formula & method & core-level binding energy [eV] \\
\hline
Re (4p1/2, for Re) & experiment & 518 \\
FeO (Fe 2p3/2, for Fe) & experiment & 709.7 \\
As2O5 (3d, for As) & experiment & 44.9 \\
Cd (M4 (3d3/2), for Cd) & experiment & 411 \\